Measured properties

SiC (P63mc, 4H, in the basal plane) | measured | electron mobility 1000 cm²/(V s)
CdSe (β, largest measured, nearly pure, 300 K) | measured | electron mobility 500 cm²/(V s)